In the laboratory, Tc shows a superconducting temperature of 7.81 K.
According to lab measurements, Hg (solid) has a superconducting temperature of 4.15 K.
According to lab measurements, PbMo5.1S6 (Chevrel phase) has a superconducting temperature of 14.4 K.
In the laboratory, Ti0.50N0.48O0.02 (cubic) shows a superconducting temperature of 5.58 K.